Laboratory data

| formula | heat of fusion [kJ/mol], lab-measured |
|---|---|
| HNO3(H2O)3 (P212121) | 29.09 |
| NpF6 (at triple point) | 17.52 |
| Ar (Fm-3m, cubic close-packed) | 1.2 |
| I2 | 15.665 |